{"formula": "ZrSiO4 (zircon, specific gravity of mineral)", "source": "experimental", "density [g/cm³]": 4.7}
{"formula": "Ir", "source": "experimental", "density [g/cm³]": 22.61}
{"formula": "As (gray, printed as specific gravity)", "source": "experimental", "density [g/cm³]": 5.73}
{"formula": "RbH (Fm-3m, rock-salt)", "source": "experimental", "density [g/cm³]": 2.595}
{"formula": "KCl (large crystals, 303 K)", "source": "experimental", "density [g/cm³]": 1.9786}
{"formula": "Pb12.65Sb11.35S28.35Cl2.65 (monoclinic, calculated from X-ray cell)", "source": "experimental", "density [g/cm³]": 6.032}
{"formula": "H2SeO3 (288 K)", "source": "experimental", "density [g/cm³]": 3}
{"formula": "FeCr2O4 (chromite)", "source": "experimental", "density [g/cm³]": 5}
{"formula": "CaMnSiO4 (glaucochroite, orthorhombic)", "source": "experimental", "density [g/cm³]": 3.4}
{"formula": "Mg7Si3O12F2 (fluor-humite)", "source": "experimental", "density [g/cm³]": 3.2017}
{"formula": "Mg2SiO4 (powder, forsterite, X-ray density, 298 K)", "source": "experimental", "density [g/cm³]": 3.234}
{"formula": "Nd2(MoO4)3 (C2/c)", "source": "experimental", "density [g/cm³]": 5.14}
{"formula": "Al3(OH)3(PO4)2(H2O)5 (wavellite, specific gravity of mineral)", "source": "experimental", "density [g/cm³]": 2.33}
{"formula": "CdGeAs2", "source": "experimental", "density [g/cm³]": 5.6}
{"formula": "ZnSiP2 (298 K)", "source": "experimental", "density [g/cm³]": 3.35}
{"formula": "Al (given as specific gravity, 293 K)", "source": "experimental", "density [g/cm³]": 2.699}